Measured properties

Experiment gives Na0.47Bi0.47Ba0.06TiO3 (ceramic, poled ceramic, 298 K) a piezoelectric coefficient d33 of 165 pC/N.
Experiments find that LiNbO3 has a piezoelectric coefficient d33 of 5.9 pC/N.
Experiments find that Pb0.988(Ti0.48Zr0.52)0.976Nb0.024O3 (ceramic) has a piezoelectric coefficient d33 of 374 pC/N.
Experiments find that BiFeO3 (film, rhombohedral) has a piezoelectric coefficient d33 of 85 pC/N.